Experimental results

composition	saturation magnetisation (measured) [T]
NiFe2O4 (trevorite)	0.34